{"formula": "NdCo2Si2 (for Nd)", "source": "experimental", "ordered moment [μB]": 3.3}
{"formula": "FeRh (Pm-3m, CsCl type, for Rh)", "source": "experimental", "ordered moment [μB]": 0.9}
{"formula": "FeSO4 (Cmcm, orthorhombic, for Fe, 4.2 K)", "source": "experimental", "ordered moment [μB]": 4.1}
{"formula": "Fe4N (face-centre site next to N, approximate, for Fe)", "source": "experimental", "ordered moment [μB]": 2}
{"formula": "RbFeS2 (C2/c, moment slightly tilted from chain axis, for Fe)", "source": "experimental", "ordered moment [μB]": 1.8}
{"formula": "Cr2S3 (R-3, β, Cr I site, for Cr, 4.2 K)", "source": "experimental", "ordered moment [μB]": 1.7}
{"formula": "YCo2Fe2B (2c site, for Fe, 300 K)", "source": "experimental", "ordered moment [μB]": 2}
{"formula": "NdSb (for Nd, 4.2 K)", "source": "experimental", "ordered moment [μB]": 3}
{"formula": "CoO (Fm-3m, NaCl type, extrapolated to 0 K, for Co)", "source": "experimental", "ordered moment [μB]": 3.8}
{"formula": "Th2Fe17N2.4 (weighted average over sites, for Fe, 85 K)", "source": "experimental", "ordered moment [μB]": 2.4}
{"formula": "Mn0.775Cu0.225 (γ (tetragonal, fct), for Mn, 4.2 K)", "source": "experimental", "ordered moment [μB]": 0.68}
{"formula": "FePt (chemically ordered, for Fe)", "source": "experimental", "ordered moment [μB]": 2.8}
{"formula": "Mn3Si (Fm-3m, DO3, A,C site, for Mn)", "source": "experimental", "ordered moment [μB]": 0.19}
{"formula": "FePt3 (Pm-3m, Cu3Au type, saturation moment, for Fe, 0 K)", "source": "experimental", "ordered moment [μB]": 3.3}
{"formula": "TbCrO3 (Pnma, for Tb, 1.5 K)", "source": "experimental", "ordered moment [μB]": 8.6}
{"formula": "Ni3Ga (Fe impurity in Ni3Ga doped with 0.9 at.% Fe, for Fe, 8 K)", "source": "experimental", "ordered moment [μB]": 2.9}
{"formula": "Nb2Mn4O9 (ordered corundum, for Mn)", "source": "experimental", "ordered moment [μB]": 5}
{"formula": "HoNi4B (for Ho, 1.6 K)", "source": "experimental", "ordered moment [μB]": 6.7}
{"formula": "La2CuO3.97 (Cmce, powder, orthorhombic (Cmca), approximate, low temperature, moments along c, for Cu)", "source": "experimental", "ordered moment [μB]": 0.4}
{"formula": "MnB2 (P6/mmm, for Mn, 77 K)", "source": "experimental", "ordered moment [μB]": 2.6}
{"formula": "TbNiGe2 (Cmcm, CeNiSi2 type, for Tb)", "source": "experimental", "ordered moment [μB]": 8.8}
{"formula": "GdBa2Cu3O6.5 (for Gd, along c, 0 K)", "source": "experimental", "ordered moment [μB]": 6.9}
{"formula": "Mn (I-43m, α-Mn, first of four inequivalent moments, for Mn)", "source": "experimental", "ordered moment [μB]": 1.9}
{"formula": "PdFe (for Pd)", "source": "experimental", "ordered moment [μB]": 0.3}
{"formula": "MnF2 (rutile, for Mn)", "source": "experimental", "ordered moment [μB]": 5}
{"formula": "Mn3ZnN (Pm-3m, cubic, Mn II site, for Mn, 4.2 K)", "source": "experimental", "ordered moment [μB]": 1}
{"formula": "ErRh4B4 (for Er)", "source": "experimental", "ordered moment [μB]": 5.6}
{"formula": "La0.95Ba0.05MnO3 (antiferromagnetic component of canted structure, Pnma setting, for Mn, along a, 4.2 K)", "source": "experimental", "ordered moment [μB]": 3.2}
{"formula": "NiTiO3 (for Ni)", "source": "experimental", "ordered moment [μB]": 2.3}
{"formula": "Ni0.9Mn0.1 (in 20 kOe field, for Ni, 298 K)", "source": "experimental", "ordered moment [μB]": 0.44}
{"formula": "Mn (I-43m, α (A12), 2a site, for Mn)", "source": "experimental", "ordered moment [μB]": 2.8}
{"formula": "DyTiO3 (powder, canted, 31 deg from [010], for Dy)", "source": "experimental", "ordered moment [μB]": 9.7}